Measured properties

composition, source, unit cell
"SrYb2S4 (I-43d, powder, Th3P4 type)", measured, a = 8.425 Å
Na2Mg(SO4)2(H2O)4 (blödite), measured, "a = 11.03 Å, c = 5.49 Å"
MoO3 (orthorhombic), measured, "a = 3.963 Å, b = 13.855 Å, c = 3.696 Å"
"ZnSO4(H2O) (gunningite, synthetic)", measured, b = 7.586 Å
"NiAs3 (skutterudite, 298 K)", measured, a = 8.33 Å
"YbNi7B3 (I41/amd, 298 K)", measured, c = 15.545 Å
"TaOs (P42/mnm, D8b)", measured, "a = 9.91 Å, c = 5.1 Å"
"Zn0.95Ag0.05 (P63/mmc, hcp (A3), solid solution at solubility limit)", measured, "a = 2.705 Å, c = 4.773 Å"
"(NH4)3PCr4O16 (R3m, hexagonal cell)", measured, "a = 12.033 Å, c = 10.032 Å"
"NaCeF4 (P-6, hexagonal)", measured, "a = 6.148 Å, c = 3.781 Å"
AuPb2 (tI12), measured, a = 7.32 Å
"Y2Si3O3N4 (P-421m, melilite (akermanite type))", measured, "a = 7.597 Å, c = 4.908 Å"